Values from experiment

formula, source, density [g/cm³]
"Li2Ba7Sn4S16 (cubic, calculated from X-ray cell)", experimental, 4.209
Lu2O3 (given as specific gravity), experimental, 9.42
"Rb2PdO3 (K2PdO3 type, X-ray density)", experimental, 4.58
Be (drawn wire), experimental, 1.84
"NaAlSi2O6 (jadeite, monoclinic)", experimental, 3.3
"Li2Sb (P-62c, Mg2Ga type, directly measured density)", experimental, 3.79
"Mg3Si2O5(OH)4 (Cc, clinochrysotile, synthetic, calculated from X-ray cell)", experimental, 2.63
"CaAl2Si6O16(H2O)4 (Pc, yugawaralite)", experimental, 2.23
"TiO2 (P42/mnm, rutile)", experimental, 4.29
Ge8Sb2Te6Se5 (crystalline state), experimental, 5.89
"CdPtF6 (R-3, powder, LiSbF6 type)", experimental, 6.28
"FeSiO3 (ferrosilite, 298 K)", experimental, 4.002
TlNO3 (294.6 K), experimental, 5.56
"B4C (ceramic, hot-pressed)", experimental, 2.503
(NH4)2CrO4 (monoclinic), experimental, 1.89
MgAl2O4, experimental, 3.59
"CaF2 (Eu-doped, specific gravity)", experimental, 3.19
In (bulk metal), experimental, 7.3
"K3UF7 (α, cubic)", experimental, 4.12
I2 (rhombic), experimental, 4.93
"Ni3Si (β3, monoclinic)", experimental, 8.05
ZnO (zincite), experimental, 5.7
"K2.8Li1.55Nb5.11O15 (tetragonal, X-ray density)", experimental, 4.26
GaN (296 K), experimental, 6.076
"Pu (Fddd, γ, 483 K)", experimental, 17.19
"Al2O3 (polycrystal, spun fibre)", experimental, 4
MgF2 (at 273 or 293 K), experimental, 3.18
UB12 (cubic), experimental, 5.86
K2O(ZnO)4(CrO3)4(H2O)3, experimental, 3.46
"Ag2CrO4 (Pnma, orthorhombic)", experimental, 5.625
Cu0.8861Mn0.1139 (290 K), experimental, 8.5127
LiH (face-centered cubic), experimental, 0.77